Reported measurements

SrO2 (I4/mmm, C11, CaC2 type) | measured | unit cell a = 3.54 Å, c = 6.55 Å
MnO2 (β, pyrolusite) | measured | unit cell c = 2.874 Å
CaCO3 (aragonite) | measured | unit cell c = 5.739 Å
Tl9BiSe6 (polycrystal) | measured | unit cell c = 12.69 Å
Na3P11 (crystalline, oP56, 293 K) | measured | unit cell a = 10.41 Å, b = 12.466 Å, c = 9.828 Å
CaZn(OH)(AsO4) (austinite) | measured | unit cell a = 7.505 Å, b = 9.037 Å, c = 5.921 Å
PuCo3 (R-3m, PuNi3 type) | measured | unit cell a = 5.003 Å, c = 24.42 Å
Zr3N4 (cubic (c-Zr3N4)) | measured | unit cell a = 6.74 Å